Measured properties

Nb3In (Pm-3n, A15) | experimental | superconducting temperature 9 K
YBa2Cu3O7 (film, orthorhombic perovskite, zero resistance, c-axis oriented film on SrTiO3) | experimental | superconducting temperature 90 K
Tl2Ba2Ca2Cu3O10 | experimental | superconducting temperature 123 K
TlBa2CaCu2O7 (Tl1212, oxygen-deficient) | experimental | superconducting temperature 78 K
Sr0.5Sm0.5FeAsF | experimental | superconducting temperature 56 K
SrTiO3 (oxygen-deficient (reduced), approximate value) | experimental | superconducting temperature 0.5 K
YMo6S8 | experimental | superconducting temperature 2.6 K
HfN0.85 (Fm-3m, B1 (NaCl)) | experimental | superconducting temperature 8.7 K
Pd2ZrAl (polycrystal, Heusler, resistive midpoint) | experimental | superconducting temperature 3.2 K
Pb4Pt (tetragonal) | experimental | superconducting temperature 2.8 K
Tl0.5Pb0.5Sr2Ca2Cu3O9 (polycrystal, somewhat broad transition) | experimental | superconducting temperature 120 K
In0.57Tl0.43 | experimental | superconducting temperature 2.6 K